composition, source, standard entropy [J/(mol K)]
"CaCO3 (calcite, 298 K)", lab-measured, 92.9
"Be (P63/mmc, hcp, 298 K)", lab-measured, 9.5
Zn3P2 (298 K), lab-measured, 150.7
"SnS (orthorhombic, 298 K)", lab-measured, 77
"As (α, metallic, 298 K)", lab-measured, 35.2
ICl3 (298 K), lab-measured, 172
"Li (Im-3m, bcc, 298 K)", lab-measured, 29.12
SnBr2 (298.15 K), lab-measured, 153
LiBr(H2O) (298 K), lab-measured, 109.6
"CaSiO3 (wollastonite, 298 K)", lab-measured, 83.1
"Ca10(PO4)6F2 (apatite, 298.15 K)", lab-measured, 775.7
ThO2 (298 K), lab-measured, 65.23